Reported measurements

- RhSb3 (Im-3, skutterudite, 300 K): thermal conductivity (measured) 10 W/(m K)
- Al (fcc, solid at melting point, 933 K): thermal conductivity (measured) 210 W/(m K)
- NiO (ceramic, sintered, corrected to full density, 473 K): thermal conductivity (measured) 9.92 W/(m K)
- Ir (Fm-3m, fcc, 300 K): thermal conductivity (measured) 147 W/(m K)